Measured properties

Experiment gives (Fe0.30Ni0.70)75P16B6Al3 (amorphous) a Curie temperature of 255 K.

Experiment gives Co2TaAl (Fm-3m, L2_1) a Curie temperature of 260 K.

Experiments find that Fe0.856Zn0.144 (Im-3m, polycrystal, bcc) has a Curie temperature of 957 K.

Experiment gives BaFeO3 (perovskite) a Curie temperature of 111 K.

Experiments find that La0.7Ca0.3MnO3 (film, 120 nm film on LaAlO3 (100)) has a Curie temperature of 240 K.

Experiments find that Tb (ferromagnetic to antiferromagnetic transition, not to paramagnetic) has a Curie temperature of 219 K.

Experiment gives La0.8Ag0.2MnO3 a Curie temperature of 306 K.

Experiment gives Tb (upper limit of ferromagnetic regime, below the Néel temperature) a Curie temperature of 219 K.

Experiment gives Y3Co2.2Fe0.6Ge2.2O12 a Curie temperature of 50 K.

Experiments find that Gd (hcp) has a Curie temperature of 291 K.

Experiment gives EuSe (Cl doped) a Curie temperature of 18 K.

Experiments find that Ho2Fe17N3.0 (P63/mmc, Th2Ni17 type) has a Curie temperature of 709 K.